Researchers measured InCl (298 K) and found that its formation enthalpy is -186 kJ/mol. When SrO is measured, the formation enthalpy is -604 kJ/mol. Researchers measured GeTe (298.15 K) and found that its formation enthalpy is -48 kJ/mol. Researchers measured SrCO3 (orthorhombic, 298 K) and found that its formation enthalpy is -1220 kJ/mol.